Values from experiment

## YNi3 (weak itinerant ferromagnet)
Lab-measured results
magnetic order: ferromagnetic

## HoFe6Ge6
Lab-measured results
magnetic order: antiferromagnetic

## NiF2 (P42/mnm, rutile, canted, weak ferromagnetic moment along a)
Lab-measured results
magnetic order: antiferromagnetic

## FeRh (Pm-3m, ferromagnetic above 328 K)
Lab-measured results
magnetic order: antiferromagnetic

## Na3Ni2BiO6 (C2/m)
Lab-measured results
magnetic order: antiferromagnetic

## MnBi (nickel arsenide type)
Lab-measured results
magnetic order: ferromagnetic

## NiCl2 (metamagnetic, in weak fields)
Lab-measured results
magnetic order: antiferromagnetic

## Bi0.15Ca0.85MnO3 (77 K)
Lab-measured results
magnetic order: antiferromagnetic

## Mn5SiB2 (I4/mcm, Mo5SiB2 type (T2 phase))
Lab-measured results
magnetic order: ferromagnetic

## TbMo6S8 (nominal Tb content 1.0 to 1.2)
Lab-measured results
magnetic order: antiferromagnetic

## Ni0.5Pd0.5F2 (P42/mnm, rutile)
Lab-measured results
magnetic order: antiferromagnetic

## Sr2MnMoO6
Lab-measured results
magnetic order: antiferromagnetic

## NiPt (disordered)
Lab-measured results
magnetic order: ferromagnetic

## NpCo2Si2 (I4/mmm, CeAl2Si2 type)
Lab-measured results
magnetic order: antiferromagnetic

## Li0.33V2O5 (β)
Lab-measured results
magnetic order: antiferromagnetic

## FeO (ferromagnetic (111) sheets coupled antiferromagnetically along [111])
Lab-measured results
magnetic order: antiferromagnetic

## Ca3Mn2Ge3O12 (tetragonal garnet)
Lab-measured results
magnetic order: antiferromagnetic

## Gd2Br2C2
Lab-measured results
magnetic order: antiferromagnetic

## SrMnO3 (perovskite, G-type)
Lab-measured results
magnetic order: antiferromagnetic

## FeCrNiO4 (Fd-3m, spinel)
Lab-measured results
magnetic order: ferrimagnetic

## KFeCl3 (double-chain structure)
Lab-measured results
magnetic order: antiferromagnetic

## Cr (Im-3m, bcc, collinear sinusoidal spin density wave)
Lab-measured results
magnetic order: antiferromagnetic

## Cr (bcc, sinusoidal spin-density wave)
Lab-measured results
magnetic order: antiferromagnetic

## (Fe0.77Cr0.23)75P16B6Al3 (amorphous)
Lab-measured results
magnetic order: ferromagnetic